Values from experiment

FeSiO3 (ferrosilite, adiabatic, Voigt-Reuss-Hill average, 298 K) by measurement -> bulk modulus 101 GPa